Reported measurements

Experiment gives Si3N4 (ceramic, with 1% MgO, 298 K) a thermal conductivity of 30 W/(m K). Experiments find that Sb2Te3 (film, cross-plane of film, total, along film normal, 316 K) has a thermal conductivity of 1.52 W/(m K).